Ho (P63/mmc, hcp, along c) was studied experimentally, and its Curie-Weiss temperature equals 73 K.